Values from experiment

| formula | density [g/cm³], measured |
|---|---|
| PbAgSb3S6 (andorite) | 5.41 |
| Fe2Si2Al9 (β, tetragonal) | 3.5 |
| Cr3C2 (orthorhombic, X-ray density) | 6.7 |
| CdAl2S4 (tetragonal, calculated from X-ray lattice parameters) | 3.062 |
| SnS (288 to 298 K) | 5.08 |
| NH4HSO3 (listed as specific gravity) | 2.03 |
| Hg (solid) | 14.6 |
| Yb0.1Y0.9Ca4O(BO3)3 (10 at.% Yb on Y site) | 3.39 |
| Cu (polycrystal, as-annealed) | 8.952 |
| Ir | 22.46 |
| Ca5As3 (P63/mcm, Mn5Si3 type) | 3.42 |
| KMnO4 (orthorhombic, listed as specific gravity) | 2.703 |